compound & method & microindentation hardness [GPa] \\
\hline
SiC (2003 K) & experiment & 0.9 \\
FeB (film, boride layer on 38Cr2MoAl steel) & experiment & 22 \\
Cr2N (film, diffusion layer on chromized iron) & experiment & 15 \\
TiSi2 (orthorhombic) & experiment & 7 \\
Zn (polycrystal, as-cast, grains above 500 um) & experiment & 0.328 \\
Cu2SnTe3 (298 K) & experiment & 2 \\
TiB2 (ceramic, 0.1 kg load, >97% dense) & experiment & 29.5 \\
AlAs (F-43m, sphalerite, 50 g load) & experiment & 5 \\
Ti3SiC2 (ceramic, 98.24% dense) & experiment & 5.5 \\
TiO2 (P42/mnm, film, rutile, 1 N load, gas-stabilized plasma sprayed coating, oxygen-deficient, 3.4% porosity) & experiment & 10.4 \\
B4C & experiment & 34 \\
Si (after 60 min ultrasonic irradiation, at surface, 20 cN load, 10 s dwell, 300 K) & experiment & 10.2 \\
WO3 (load 0.49 N) & experiment & 1.5 \\
TiO2 & experiment & 11 \\
Ta0.2Mo0.2Zr0.2Nb0.2Ti0.2B2 (ceramic, load 1.96 N) & experiment & 23.7 \\
Al2O3 (R-3c, corundum, ruby (Cr-doped), observed plane perpendicular to axis, load 0.49 N) & experiment & 25.253 \\